In the laboratory, Y3C0.9 shows a unit cell of a = 5.068 Å.

According to lab measurements, HoNi4B (P6/mmm, 298 K) has a unit cell of c = 6.942 Å.

In the laboratory, Ti3AlC2 (MAX phase) shows a unit cell of a = 3.07 Å, c = 18.57 Å.

According to lab measurements, NaMnF3 (powder, distorted perovskite) has a unit cell of b = 8.005 Å.

According to lab measurements, Ni55.2P1.9Sn42.9 (P63/mmc, powder, Ni3Sn2 HT, InNi2 type, composition by microprobe, in multiphase sample) has a unit cell of a = 4.038 Å, c = 5.128 Å.

According to lab measurements, Fe5Si3 (P63/mcm, xifengite) has a unit cell of a = 6.757 Å.

According to lab measurements, N (P63/mmc, β, below -210.00 °C) has a unit cell of a = 4.05 Å, c = 6.604 Å.

According to lab measurements, Mn3O4 (I41/amd, hausmannite (α, tetragonal distorted spinel), 298 K) has a unit cell of a = 5.747 Å.

According to lab measurements, BaBe2Si2O7 (barylite) has a unit cell of a = 9.79 Å, b = 11.61 Å, c = 4.63 Å.

According to lab measurements, PuO (Fm-3m, NaCl type, 298 K) has a unit cell of a = 4.958 Å.

In the laboratory, LiCu2O2 (P42/nmc) shows a unit cell of a = 5.719 Å, c = 12.401 Å.

According to lab measurements, CsCl0.8Br0.2 (Pm-3m, CsCl type, 298 K) has a unit cell of a = 4.155 Å.

According to lab measurements, PrNiO3 (orthorhombic) has a unit cell of a = 5.419 Å, b = 5.38 Å, c = 7.626 Å.

In the laboratory, Mg2NiH4 (cubic, antifluorite-type metal lattice, 553 K) shows a unit cell of a = 6.507 Å.

According to lab measurements, BN (hexagonal, graphite type, 298 K) has a unit cell of a = 2.51 Å, c = 6.69 Å.

In the laboratory, CdGd2Mn2Ge3O12 (Ia-3d, powder, garnet) shows a unit cell of a = 12.473 Å.